Values from experiment

As measured, Al (Fm-3m, fcc, 99.996 mass% purity) is found to have a melting point of 660.1 °C.